Reported measurements

When LiCl (298 K) is measured, the Grüneisen parameter is 1.52. Researchers measured ZrSiO4 (I41/amd, zircon, from thermal expansion, bulk modulus and specific heat) and found that its Grüneisen parameter is 0.89. When Ni (Fm-3m, fcc, 293 K) is measured, the Grüneisen parameter is 1.87. When KCl (Fm-3m, NaCl structure, thermodynamic, 298 K) is measured, the Grüneisen parameter is 1.49. When Na is measured, the Grüneisen parameter is 1.2. When NaBr is measured, the Grüneisen parameter is 1.55. When Fe (Im-3m, bcc, 293 K) is measured, the Grüneisen parameter is 1.67. Researchers measured Al2O3 (corundum, 298 K) and found that its Grüneisen parameter is 1.32.